| compound | refractive index, measured |
|---|---|
| Cu (Fm-3m, at 589 nm, fcc) | 0.64 |
| Tl2Mn(SO4)2(H2O)6 (at 589 nm, Tutton's salt, least principal value) | 1.6 |
| Mo (at 2480 nm) | 1.4 |
| Si (Fd-3m, at 413 nm, diamond cubic) | 5.2 |
| ZnTe (F-43m, at 616 nm, zincblende) | 3 |
| MgSO3(H2O)3 (at 589 nm, orthorhombic, least principal value) | 1.6 |
| CdTe (at 32000 nm) | 2.5 |
| NaFe3(SO4)2(OH)6 (at 589 nm, natrojarosite, in the basal plane) | 1.8 |
| NaBeSi3O7(OH) (at 589 nm, eudidymite, least principal value) | 1.5 |
| AgCl (approximate, over main infrared transmission range) | 2 |
| HoOF (at 589 nm, tetragonal, least principal value) | 1.7 |
| Na3CeSi6O15(H2O)6 (at 589 nm, sazhinite, greatest principal value) | 1.5 |
| LiFe0.81Mn0.19PO4 (at 589 nm, triphylite, composition approximate, least principal value) | 1.7 |
| Ca5(PO4)3F (at 589 nm, fluorapatite, in the basal plane) | 1.6 |
| Pb6Ca4(OH)2(Si2O7)3 (at 589 nm, ganomalite, along c) | 1.9 |
| MgF2 (at 2000 nm, in the basal plane) | 1.4 |
| H2O (at 691 nm, hexagonal ice, in the basal plane, 269.55 K) | 1.3 |
| KHMg2B12O16(OH)10(H2O)4 (at 589 nm, kaliborite) | 1.5 |
| P (hexagonal, middle principal value) | 2.7 |
| Si (at 10000 nm, 298 K) | 3.4 |
| NH4La(SeO4)2 (at 589 nm, greatest principal value) | 1.7 |
| (CaSiO3)(CaCO3)(CaSO4)(H2O)15 (at 589 nm, thaumasite, relative to air, along c) | 1.5 |
| GaN (F-43m, sphalerite, far infrared, below TO phonon (static), 298 K) | 3.1 |
| MgAl2(PO4)2(OH)2(H2O)8 (at 589 nm, gordonite, greatest principal value) | 1.6 |
| ZnO (at 1000 nm, uniaxial crystal, along c) | 2 |
| Sr(OH)2(H2O)8 (P4/mcc, at 589 nm, tetragonal, smaller principal index) | 1.5 |
| RbTi(SO4)2(H2O)12 (at 589 nm) | 1.5 |
| ZnS (film, visible region, approximate) | 2.4 |
| NH4Br (solid, long-wavelength limit, n infinity) | 1.7 |
| SiO2 (at 470 nm, quartz) | 1.6 |
| (NH4)2Ca2(SO4)3 (at 589 nm, isometric) | 1.5 |
| CaBePO4(OH) (at 589 nm, hydroxyl-herderite, colourless to yellow natural crystal, greatest principal value) | 1.6 |